C3N5 (graphitic (g-C3N5), 2D material, (Ahν)^1/2 plot, UV-Vis DRS Tauc plot) was studied experimentally, and its optical gap equals 2.02 eV.

NaNbO3 (Pbcm, powder, orthorhombic, solid-state reaction sample, UV-visible absorption) was studied experimentally, and its optical gap equals 3.4 eV.

As measured, SnO2 (P42/mnm, film, 1e+18 carriers per cm³, rutile, doped, Moss-Burstein shifted with carrier density) is found to have an optical gap of 3.97 eV.

CaV2O4 (Pnma, polycrystal, calcium ferrite type, optical conductivity) was studied experimentally, and its optical gap equals 0.07 eV.

In1.9Co0.1O3 (film, direct, 5 at% Co target, grown on quartz at 400 C in 1e-2 mbar O2, Tauc plot) was studied experimentally, and its optical gap equals 3.55 eV.

As measured, ZnO (film, 1.3e+20 carriers per cm³, In-doped 2 wt%, annealed in H2 at 400 C) is found to have an optical gap of 3.32 eV.

As measured, Cu2S (film, evaporated film on glass, optical absorption, 298 K) is found to have an optical gap of 1.22 eV.

La2S3 (I-43d, γ, Th3P4-defect structure) was studied experimentally, and its optical gap equals 2.8 eV.

As measured, Si0.91H0.09 (amorphous, film, hydrogenated a-Si, as-deposited, before implantation, optical absorption) is found to have an optical gap of 1.6 eV.

Ga2O3 (C2/m, film, β, single-crystalline (100) film, 298 K) was studied experimentally, and its optical gap equals 4.75 eV.

As measured, CeO2 (powder, direct-gap Tauc plot, UV-Vis diffuse reflectance) is found to have an optical gap of 3.2 eV.

As measured, ZnO (film, Al-doped (2% Al2O3 target), sputtered at 100 C, optical transmittance) is found to have an optical gap of 3.03 eV.

Cu4SnS4 (film, film thickness 1 um, optical absorption) was studied experimentally, and its optical gap equals 1.21 eV.

BN (hexagonal, reported as direct, luminescence excitation spectroscopy) was studied experimentally, and its optical gap equals 5.96 eV.

As measured, As2S3 (amorphous, Tauc gap, approximate, optical absorption, 298 K) is found to have an optical gap of 2.4 eV.

SnS (film, orthorhombic, chemical bath deposited, lowest bath temperature) was studied experimentally, and its optical gap equals 1.41 eV.

TiO2 (I41/amd, film, anatase, indirect, doped with nominal 1 at.% Sm, Tauc plot) was studied experimentally, and its optical gap equals 3.51 eV.

CuGaO2 (film, 1.7e+18 carriers per cm³, approximate, p-type) was studied experimentally, and its optical gap equals 3.6 eV.

As measured, YNbO4 (absorbance spectrum) is found to have an optical gap of 4.1 eV.

As measured, ZnO (film, doped with 0.7% Eu) is found to have an optical gap of 3.24 eV.

As measured, Pr0.6Ca0.4MnO3 (charge-ordered state, linear extrapolation of onset, optical conductivity onset, along c, 10 K) is found to have an optical gap of 0.18 eV.

As measured, NiO (film, sputtered at 19.4% O2, annealed in oxygen at 500 C, optical transmission) is found to have an optical gap of 3.87 eV.

As measured, EuO (Fm-3m, rocksalt, 4f-5d absorption edge) is found to have an optical gap of 1.1 eV.

As2Se0.6Te2.4 (amorphous, optical absorption edge) was studied experimentally, and its optical gap equals 0.85 eV.